Reported measurements

According to lab measurements, Be2(OH)(BO3) (hambergite) has a unit cell of a = 9.75 Å, b = 12.2 Å, c = 4.43 Å.

According to lab measurements, Mg2Si (film, cubic) has a unit cell of a = 6.39 Å.

According to lab measurements, PrNi3.3Ga1.7 (HoNi2.6Ga2.4 type) has a unit cell of a = 8.8 Å, c = 4.172 Å.

In the laboratory, V (Im-3m, bcc, 298 K) shows a unit cell of a = 3 Å.

In the laboratory, BaZr0.81Sc0.19O3 (19 mol% Sc, hydrated, protons not in formula) shows a unit cell of a = 4.191 Å.

In the laboratory, TlF (orthorhombic) shows a unit cell of a = 5.19 Å, b = 5.506 Å, c = 6.092 Å.

According to lab measurements, PbSe (Fm-3m, rock salt, 298 K) has a unit cell of a = 6.14 Å.

According to lab measurements, Ca2FeOsO6 (rock-salt-ordered double perovskite) has a unit cell of a = 5.4 Å, b = 5.496 Å, c = 7.682 Å.